formula & method & hyperfine field [kOe] \\
\hline
FePd (P4/mmm, film, L1_0, mean of distribution, 4.5 nm epitaxial film on MgO(100), almost equiatomic, for Fe) & experiment & 268 \\
FeOOH (α, for Fe, 80 K) & experiment & 481 \\
MnTe2 (dilute I impurity on Te site, from 129mTe decay, for I, 4.2 K) & experiment & 215 \\
Fe0.955C0.045 (martensite, Fe without nn or nnn C, for Fe, 298 K) & experiment & 355 \\